Experimental results

- ErSi2 (P6/mmm, AlB2 type): unit cell (experimental) a = 3.799 Å, c = 4.089 Å
- Gd0.99S1.05: unit cell (experimental) a = 5.561 Å
- Ni2PSn (T5, Ni2PSn type): unit cell (experimental) b = 3.592 Å
- Mo0.70C0.30 (hexagonal close-packed Mo lattice): unit cell (experimental) a = 2.993 Å, c = 4.725 Å